Reported measurements

- Al2O3 (R-3c, sapphire): Young's modulus (experimental) 490 GPa
- NbN (film, cubic, epitaxial (001) film on MgO, derived from measured stiffnesses, along [111]): Young's modulus (experimental) 328 GPa
- Ba6Er2Al4O15 (ceramic, about 96% dense ceramic, 298 K): Young's modulus (experimental) 135.9 GPa
- ZrO2 (ceramic, structural ceramic): Young's modulus (experimental) 200 GPa